Reported measurements

composition, source, magnetic order
"Na2Ni3(OH)2(PO4)2 (C2/m, powder, monoclinic)", measured, antiferromagnetic
"CePdSb (P63/mmc, CaIn2 type)", measured, ferromagnetic
DyOs2Si2, measured, antiferromagnetic
"Mn5Ge2 (powder, κ, low-temperature phase, 28.6 at% Ge)", measured, ferrimagnetic
Ba2MnReO6 (Fm-3m), measured, ferrimagnetic
"Mn2Ga (polycrystal, tetragonal D0_22, frustrated, ZFC-FC irreversibility)", measured, ferrimagnetic
"NiCO3 (R-3c, canted, weak ferromagnetism)", measured, antiferromagnetic
MnAlGe (tetragonal), measured, ferromagnetic
Mn2SnS4, measured, antiferromagnetic
"Mn2VAl (Fm-3m, L21)", measured, ferrimagnetic
Co2TiGe, measured, ferromagnetic
"LuMnO3 (P63cm, hexagonal, Mn spins)", measured, antiferromagnetic
DyPdSn, measured, antiferromagnetic
"EuOs4As12 (Im-3, filled skutterudite)", measured, ferromagnetic
NaV2O4 (metallic), measured, antiferromagnetic
"Fe0.74Mn0.26 (film, body-centred tetragonal, strained 1.3 nm layers in superlattice with Ir(100), 10 K)", measured, ferromagnetic